TiN (listed as bulk density) by measurement -> density 5.3 g/cm³
KCl (sylvite, specific gravity of mineral) by measurement -> density 2 g/cm³
BeO (P63mc, wurtzite) by measurement -> density 3 g/cm³
MnWO4 (monoclinic) by measurement -> density 7.261 g/cm³
CuInS2 (roquesite) by measurement -> density 4.8 g/cm³
Cs4Ge4S10(H2O)3 (monoclinic, calculated from X-ray cell) by measurement -> density 3.078 g/cm³
RbCl (cubic, 300 K) by measurement -> density 2.797 g/cm³
ZrO2 (Fm-3m, cubic fluorite) by measurement -> density 6.27 g/cm³
Ce (hexagonal, given as relative density, 298 K) by measurement -> density 6.7 g/cm³
Pb3(CO3)2(OH)2 (288 to 293 K) by measurement -> density 6.7 g/cm³
FeCO3 (siderite, natural mineral, specific gravity) by measurement -> density 3.96 g/cm³
MnO2 (298 K) by measurement -> density 5.118 g/cm³
Ag (Fm-3m, fcc, annealed, 293 K) by measurement -> density 10.492 g/cm³
TlBr (298 K) by measurement -> density 7.45 g/cm³
FeO(OH) (Pnma, goethite) by measurement -> density 4.3 g/cm³
K2CO3 (monoclinic, 298 K) by measurement -> density 2.43 g/cm³